GaAs (Zn concentration 5e19 cm-3, at As dissociation pressure, for Zn, 973 K) by measurement -> diffusion coefficient 4.1e-10 cm²/s